Reported measurements

formula	bond length (lab-measured) [Å]
Mo6Se8 (R-3, rhombohedral, shortest intracluster distance, within Mo3 triangle, for Mo-Mo)	2.684
PbCl2 (PbCl2 type, for Pb-Cl)	2.86
Y3Fe5O12 (Ia-3d, garnet, dodecahedral Y (24c), four shorter bonds, for Y-O)	2.37
RbGe2In0.5As3.5 (Ge(2)-As(3), As site partly Ge, for Ge-As)	2.457
U(Co0.875Ni0.125)2Ge2 (I4/mmm, ThCr2Si2 type, for U-(Co,Ni))	3.153
UNi2Ge2 (I4/mmm, ThCr2Si2 type, for U-Ni)	3.128
La (hcp, for La-La)	3.71
NaNH4SeO4(H2O)2 (II, Na(I)-O7, for Na-O, 148 K)	2.39
V3O5 (P2/c, low-temperature monoclinic, V(12)-O(22), third of three, for V-O, 298 K)	2.1316
UO2(OH)2 (α, uranyl bond, for U-O)	1.71
Sr (fcc, for Sr-Sr)	4.3
(NH4)2SO4 (paraelectric, N(1)-H(4), for N-H, 298 K)	0.97
Cs2LiCr(CN)6 (P4/mnc, powder, tetragonal, shorter of two distances, for Li-N)	2.01
FeF2 (distorted rutile, two shorter Fe-F bonds, for Fe-F)	1.98
Si (powder, Si III (cI16), one neighbour, metastable phase retained after pressure release, for Si-Si)	2.31
U2Ni2SnH2.4 (powder, shortest U-U distance, for U-U)	3.68
Gd2Cl3 (C2/m, Gd2Cl3 type, shared octahedron edge, shortest Gd-Gd distance, for Gd-Gd)	3.371
K2AlF5 (Pbcn, K2AlF5-2, terminal F(4), for Al-F, 293 K)	1.785
LaMo6S8 (rhombohedral, intracluster d2, shorter Mo-Mo bond in Mo6 octahedron, for Mo-Mo)	2.667
La (hexagonal, for La-La)	3.73
KCl (Fm-3m, rock-salt, extrapolated to static lattice, for K-Cl)	3.11
Re (for Re-Re, 298 K)	2.741
Na3H5(SeO4)4 (HSeO4 group, O coordinated by 2 metals only, for Se-O)	1.611
AlSb (tetrahedrally coordinated structure, for Al-Sb)	2.64
Si3N4 (Fd-3m, γ (cubic spinel), Si(1)-N bond, for Si-N)	1.786
CsCl (for Cs-Cl)	3.58
InVO4 (orthorhombic, for In-O)	2.162
PuNi2 (Fd-3m, Cu2Mg type, for Pu-Ni)	2.96
YBa2Cu3O7 (Cu(2)-O(3), for Cu-O)	1.93
Ba2YCu3O7 (Pmmm, orthorhombic, Cu(2)-O(2), plane copper site, for Cu-O, 298 K)	1.9299
La2SnS5 (Pbam, for La-S)	2.804
Pa (Fm-3m, ccp, metastable phase, for Pa-Pa, 298 K)	3.549